Experimental results

Ca2B14O23(H2O)8 (at 589 nm, ginorite, middle principal value) by measurement -> refractive index 1.524
(NH4)3UO2F5 (at 589 nm) by measurement -> refractive index 1.495
NaSiPrO4 (at 589 nm, in the basal plane) by measurement -> refractive index 1.889
Na2HPO4(H2O)12 (at 671 nm, least principal value) by measurement -> refractive index 1.429